## YBa2Cu3O7 (dc conductivity extrapolated from optical conductivity, along c, 300 K)
Experimental results
resistivity: 15400 μΩ cm

## W (1000 K)
Experimental results
resistivity: 24 μΩ cm

## Mn2Ru0.48Ga (F-43m, film, C1b, film on MgO)
Experimental results
resistivity: 221 μΩ cm

## Mg (P63/mmc, hcp, in the basal plane, 298 K)
Experimental results
resistivity: 4.5 μΩ cm

## VC0.87 (cubic, 298 K)
Experimental results
resistivity: 78 μΩ cm

## GdB6 (CaB6 type)
Experimental results
resistivity: 45 μΩ cm

## MgZn5 (polycrystal, electrical conductivity, deformed sample, 313 K)
Experimental results
resistivity: 24 μΩ cm

## Cu (973 K)
Experimental results
resistivity: 6.7 μΩ cm

## Ni0.76Al0.24 (500 K)
Experimental results
resistivity: 64 μΩ cm

## Ti3AlCN (300 K)
Experimental results
resistivity: 40 μΩ cm

## Pt (bulk electrical conductivity)
Experimental results
resistivity: 10 μΩ cm

## Cu (conductivity, pure, 673 K)
Experimental results
resistivity: 4.1 μΩ cm

## PtSi (high-purity bulk)
Experimental results
resistivity: 28 μΩ cm

## Fe0.0105Ni0.9895 (293 K)
Experimental results
resistivity: 7.9 μΩ cm

## Mg (along c, 100 K)
Experimental results
resistivity: 0.83 μΩ cm

## Fe (polycrystal, electrolytic iron powder, about 99% pure, cold-rolled strip annealed at 700 C)
Experimental results
resistivity: 10 μΩ cm

## Sr (fcc, 293 K)
Experimental results
resistivity: 13 μΩ cm

## Al0.9448Mg0.0552 (400 K)
Experimental results
resistivity: 6.5 μΩ cm

## Fe (conductivity, high purity, approximate, 300 K)
Experimental results
resistivity: 10 μΩ cm

## Cu (film, typical CVD film, slightly above bulk)
Experimental results
resistivity: 2 μΩ cm

## Fe (wire, 293 K)
Experimental results
resistivity: 10 μΩ cm

## W (273 K)
Experimental results
resistivity: 5.1 μΩ cm

## In (face-centred tetragonal, at 20-25 C, 298 K)
Experimental results
resistivity: 8 μΩ cm

## Os (ideal, residual resistivity subtracted, 295 K)
Experimental results
resistivity: 9.1 μΩ cm

## Cu0.2562Au0.7438 (273 K)
Experimental results
resistivity: 11 μΩ cm

## Cd (hcp)
Experimental results
resistivity: 7.6 μΩ cm

## Cd (along a, 298 K)
Experimental results
resistivity: 6.5 μΩ cm

## PrB4 (ceramic, sintered, corrected for 22-30% porosity, 298 K)
Experimental results
resistivity: 40 μΩ cm

## Pb (ideally pure, 295 K)
Experimental results
resistivity: 21 μΩ cm

## Rh (Fm-3m, fcc, 293 K)
Experimental results
resistivity: 4.5 μΩ cm

## Zr (hexagonal, large crystals, mean value, 273 K)
Experimental results
resistivity: 40 μΩ cm

## U (ideal, residual resistivity subtracted, 150 K)
Experimental results
resistivity: 14 μΩ cm